{"formula": "W (1000 K)", "source": "lab-measured", "volume thermal expansion coefficient [10⁻⁶/K]": 15}
{"formula": "Ag (1100 K)", "source": "lab-measured", "volume thermal expansion coefficient [10⁻⁶/K]": 75}
{"formula": "Zr (300 K)", "source": "lab-measured", "volume thermal expansion coefficient [10⁻⁶/K]": 16}
{"formula": "Fe2SiO4 (500 K)", "source": "lab-measured", "volume thermal expansion coefficient [10⁻⁶/K]": 30}
{"formula": "Hf (solid at melting point, 2506 K)", "source": "lab-measured", "volume thermal expansion coefficient [10⁻⁶/K]": 29}
{"formula": "CaSO4 (anhydrite, 298 K)", "source": "lab-measured", "volume thermal expansion coefficient [10⁻⁶/K]": 42}